Experimental results

Experiment gives TiO2 (P42/mnm, rutile, along c) a Knoop hardness of 910 kgf/mm². Experiment gives PbS (Fm-3m, rock salt) a Knoop hardness of 93 kgf/mm². Experiments find that SiC (approximate value) has a Knoop hardness of 2480 kgf/mm². Experiment gives ZnSe (cubic) a Knoop hardness of 100 kgf/mm². Experiments find that InBi ((001) face, 10 g load) has a Knoop hardness of 12 kgf/mm². Experiments find that HfC (1473 K) has a Knoop hardness of 300 kgf/mm². Experiments find that Cu has a Knoop hardness of 56 kgf/mm². Experiments find that SiO2 (amorphous, vitreous, approximate) has a Knoop hardness of 550 kgf/mm². Experiment gives Al2O3 (ceramic, typical value for cutting-tool alumina, 298 K) a Knoop hardness of 2100 kgf/mm². Experiment gives Y3Al5O12 (cubic) a Knoop hardness of 1215 kgf/mm². Experiments find that Mo2C (cph (L'_3), 100 g load) has a Knoop hardness of 1520 kgf/mm². Experiment gives Al2O3 (sapphire, random orientation, indentation measured after aluminizing, reads lower than conventional method) a Knoop hardness of 1690 kgf/mm². Experiment gives ZrC (100 g load) a Knoop hardness of 2150 kgf/mm². Experiments find that Al2O3 (ceramic, cutting tool ceramic, 298 K) has a Knoop hardness of 2100 kgf/mm². Experiments find that Si3N4 has a Knoop hardness of 2200 kgf/mm². Experiments find that Au (Fm-3m) has a Knoop hardness of 60 kgf/mm². Experiments find that B4C (R-3m, B4C type) has a Knoop hardness of 3500 kgf/mm². Experiments find that ZnS ((011) face, 25 g load) has a Knoop hardness of 178 kgf/mm². Experiments find that BaB6 (120 g load) has a Knoop hardness of 2900 kgf/mm². Experiments find that TaZrC2 (100 g load) has a Knoop hardness of 1670 kgf/mm². Experiments find that KCl has a Knoop hardness of 9 kgf/mm². Experiment gives SiO2 (quartz, nominal value) a Knoop hardness of 820 kgf/mm². Experiment gives C (diamond, 100 g load, orientation-dependent) a Knoop hardness of 8800 kgf/mm². Experiment gives ThO2 (100 g load) a Knoop hardness of 640 kgf/mm². Experiments find that Mg (hcp) has a Knoop hardness of 48 kgf/mm². Experiments find that MgO (Fm-3m, rock salt, 1273 K) has a Knoop hardness of 100 kgf/mm². Experiments find that HgTe (F-43m, zincblende, 300 K) has a Knoop hardness of 21 kgf/mm². Experiment gives SiC (P63mc, (0001) face, 6H, 100 g load, indenter parallel to [10-10]) a Knoop hardness of 2917 kgf/mm². Experiments find that BeO ((10-11) face) has a Knoop hardness of 1075 kgf/mm². Experiment gives TiB2 (ceramic, 100 g load, 298 K) a Knoop hardness of 3370 kgf/mm². Experiment gives Mo2C ((0001) face, 100 g load, long diagonal 45 deg to a1, as-grown, 298 K) a Knoop hardness of 1580 kgf/mm². Experiments find that MnS (Fm-3m, (110) face, rocksalt, along [1-10]) has a Knoop hardness of 142 kgf/mm².